Experimental results

Researchers measured Ba3Cu1.6Mn0.4Fe24O41 (P63/mmc, ceramic, Z-type hexaferrite, 298 K) and found that its density is 5.41 g/cm³.

When GaP (F-43m, zincblende, 300 K) is measured, the density is 4.14 g/cm³.

Researchers measured TiO (Fm-3m, NaCl structure, about 16% of lattice sites vacant) and found that its density is 4.93 g/cm³.

When Mo3P (V3S type, 298 K) is measured, the density is 9.07 g/cm³.

Researchers measured V4AlC3 (P63/mmc, theoretical density from lattice parameters) and found that its density is 5.16 g/cm³.

When MoO3 is measured, the density is 4.632 g/cm³.

Researchers measured BN (hexagonal, theoretical full density) and found that its density is 2.3 g/cm³.

Researchers measured Cu0.706Zn0.294 (30 wt% Zn) and found that its density is 8.53 g/cm³.

When PbTe (Fm-3m, altaite, natural mineral) is measured, the density is 8.15 g/cm³.

Researchers measured AsS (realgar, α) and found that its density is 3.5 g/cm³.

When TiF3 (R-3c) is measured, the density is 2.98 g/cm³.

When Li2CoSnS4 (monoclinic, calculated from X-ray cell) is measured, the density is 3.139 g/cm³.